Consider Ba5Ta4O15, which has a band gap of 3.9 eV. Sm2CuO4 is characterized by a band gap of 1.2 eV.